Laboratory data

compound, source, Young's modulus [GPa]
Zr, measured, 92.1
"Ti (commercial purity, typical value, 298 K)", measured, 110